Values from experiment

As measured, K2Bi8Se13 (β, 298 K) is found to have a band gap of 0.59 eV. PtSb2 (thermal gap, extrapolated to 0 K, Te-doped, resistivity and Hall effect, 0 K) was studied experimentally, and its band gap equals 0.11 eV. As measured, CrSi2 (bulk sample, 300 K) is found to have a band gap of 0.34 eV. GaAs (F-43m, zincblende, direct, 0 K) was studied experimentally, and its band gap equals 1.52 eV. AgAlSe2 was studied experimentally, and its band gap equals 2.55 eV. LaCuSO (1111, p-type) was studied experimentally, and its band gap equals 3.1 eV. WO3 (amorphous, indirect) was studied experimentally, and its band gap equals 3.3 eV. As measured, LiBr is found to have a band gap of 7.95 eV.